Reported measurements

In the laboratory, SiC (ceramic, hot-pressed, typical grade) shows a Poisson's ratio of 0.17.

According to lab measurements, Cu (from Voigt-averaged single-crystal constants) has a Poisson's ratio of 0.324.

According to lab measurements, MgSiO3 (enstatite) has a Poisson's ratio of 0.22.

In the laboratory, Si3N4 (ceramic, bearing-grade ceramic, density 3.07-3.21 g/cm3) shows a Poisson's ratio of 0.27.